Laboratory data

formula	reflectance (experimental) [%]
FeS2 (Pnnm, at 640 nm, marcasite, R2, higher of two polarisations, polished section)	52.2
AsS (at 589 nm, realgar)	20.9
Cu2S (chalcocite, visible light)	32.2
W (at 1060 nm, mainly polished surfaces, 298 K)	58
CuNiSbS3 (P212121, at 580 nm, lapieite, R2, polished section)	36.7
FeTiO3 (R-3, at 540 nm, ilmenite, minimum)	18
CuFe2S3 (Fm-3m, at 580 nm, isocubanite)	37.4
InAs (at 206.6 nm, calculated from measured dielectric constants)	44.8
Ni9Sb2S8 (P4/mmm, at 580 nm, tučekite, R2, polished section, natural mineral with minor Fe, Co)	49.4
Ag1.1Hg0.9 (P63/mmc, at 589 nm, schachnerite)	72
Hg3S2Cl2 (I213, at 650 nm, corderoite)	15.1
Ag5Te3 (P6/mmm, at 640 nm, stützite, R2, polished section)	37.8
Pb22Sb26S61 (at 650 nm, launayite, R1, polished section)	40.9
Ag3SbS3 (R3c, at 400 nm, pyrargyrite, R2, higher of two polarised reflectances)	41
Al (at 10600 nm, listed for 9-11 um band)	96.9
Pd11Sb2As2 (Fd-3m, at 400 nm, isomertieite, polished section)	43.2
GaAs (at 1e+06 nm, at 300 GHz, partly sample-dependent)	32
Cu9Ag5HgS8 (at 640 nm, balkanite, R1, polished section)	31.8
Ir (at 1000 nm, native iridium, cubic, natural mineral, mean, may contain Os, Ru, Pt)	77.4
SrTiO3 (polycrystal, at 4e+06 nm)	74
Al2Mg3 (at 546 nm)	85.1
Pd (film, at 600 nm, evaporated on glass, 293 K)	67
FeS2 (Pa-3, pyrite, in air)	53.6
Fe7S8 (at 589 nm, pyrrhotite, monoclinic, R_o, lower principal reflectance)	36.9
BaTiO3 (polycrystal, at 4e+06 nm)	82.4
PtAs2 (Pa-3, at 640 nm, sperrylite)	53.7
Ni (film, at 650 nm, electrolytically deposited)	66.6
ZnCO3 (at 22000 nm, smithsonite, natural crystal, in the basal plane)	3.7
AgCuS (Cmcm, at 700 nm, stromeyerite, R1, polished section)	27.8
Rh (film, at 2000 nm, vacuum-sublimed surface)	90.5
Cu2FeSnS4 (at 540 nm, stannite, minimum)	27
MnO2 (pyrolusite, white light (3050 K source), relative to pyrite 54.5%, mean over orientations, 298 K)	35.8